Experimental results

Ni (critically evaluated literature value, calorimetric) | measured | Debye temperature 470 K
FeS2 (from T^3 region of heat capacity, calorimetric) | measured | Debye temperature 645 K
Pt (from heat capacity at moderate temperatures, calorimetric) | measured | Debye temperature 220 K
FeS2 (chosen to fit specific heat at 100-300 K, calorimetric, 100 to 300 K) | measured | Debye temperature 645 K
C (Fd-3m, diamond, from heat capacity near half the Debye temperature, calorimetric) | measured | Debye temperature 2050 K
Ti (calorimetric) | measured | Debye temperature 350 K
Cr (low-temperature limit, calorimetric) | measured | Debye temperature 630 K
Cu (best fit of Debye model to heat capacity over a wide temperature range, calorimetric) | measured | Debye temperature 308 K